| Material | Band gap (eV) |
|---|---|
| RuGa2 | 0.42 |
| nickel disulfide (NiS2) | 0.27 |